Reported measurements

[experimental] Kr (solid, 85 K): density = 3000 kg/m³
[experimental] P (white (alpha-P4), 293 K): density = 1823.2 kg/m³